Gd2O3 (298 K) was studied experimentally, and its formation enthalpy equals -434 kcal/mol.
As measured, KMgCl3(H2O)6 is found to have a formation enthalpy of -702 kcal/mol.
As measured, Be3N2 (from heat of explosion of lead azide-metal powder mixtures) is found to have a formation enthalpy of -135 kcal/mol.
AgNO3 (298 K) was studied experimentally, and its formation enthalpy equals -29.7 kcal/mol.
As measured, TiC (Fm-3m, B1, 298 K) is found to have a formation enthalpy of -43.9 kcal/mol.
WO3 (298 K) was studied experimentally, and its formation enthalpy equals -194 kcal/mol.
As measured, CaSO4(H2O)0.5 (α, macro form, 298 K) is found to have a formation enthalpy of -376.85 kcal/mol.
AlOOH (boehmite) was studied experimentally, and its formation enthalpy equals -236.2 kcal/mol.
ThS1.03 (298 K) was studied experimentally, and its formation enthalpy equals -96.6 kcal/mol.
As measured, Th(OH)Cl3(H2O) (298 K) is found to have a formation enthalpy of -377.4 kcal/mol.
CrN (298 K) was studied experimentally, and its formation enthalpy equals -28.3 kcal/mol.
As measured, MgFe2O4 (298 K) is found to have a formation enthalpy of -349.9 kcal/mol.